Measured properties

C (diamond, type II, infrared) | experimental | refractive index 2.38
FeO(OH) (at 589 nm, goethite) | experimental | refractive index 2.393
CdS (at 10600 nm, hexagonal 6mm, in the basal plane) | experimental | refractive index 2.226
VO2 (at 630 nm) | experimental | refractive index 2.51
LiF (at 10600 nm, 293 K) | experimental | refractive index 1.05
BaTiO3 (cubic perovskite) | experimental | refractive index 2.4
Al(OH)3 (P21/c, at 589 nm, gibbsite, middle principal value) | experimental | refractive index 1.577
Mg2Al2SiO5(OH)4 (P6, at 589 nm, amesite, natural twinned crystal, strain biaxiality, least principal value) | experimental | refractive index 1.597
ZrO2 (monoclinic) | experimental | refractive index 2.15
CuSeO3(H2O)2 (at 589 nm, chalcomenite, least principal value) | experimental | refractive index 1.71
Si3N4 (at 589 nm) | experimental | refractive index 2.03
Cs2CuCl4 (at 589 nm, greatest principal value) | experimental | refractive index 1.678
B (R-3m, at 1000 nm, β-B) | experimental | refractive index 3.2
KH2PO4 (at 1529.53 nm, relative to air, along c, 298 K) | experimental | refractive index 1.4551
CsK2Sb (at 206 nm) | experimental | refractive index 0.717
Sb2S3 (stibnite, absorbing crystal, along a) | experimental | refractive index 3.41
SiO2 (amorphous, film, reactive ion-assisted deposition on heated substrate) | experimental | refractive index 1.46
Cs2SO4 (at 671 nm, greatest principal value) | experimental | refractive index 1.5633
YPO4 (at 589 nm, xenotime, along c) | experimental | refractive index 1.81
BaTiO3 (at 532.1 nm, in the basal plane) | experimental | refractive index 2.476
(NH4)2MnF5 (at 486 nm, middle principal value) | experimental | refractive index 1.471
LiSrAlF6 (Cr3+ doped, in 720-1070 nm laser band) | experimental | refractive index 1.41
Zn(PO3)2 (amorphous, at 546.1 nm) | experimental | refractive index 1.526
UO2(NO3)2(H2O)3 (at 589 nm, middle principal value) | experimental | refractive index 1.586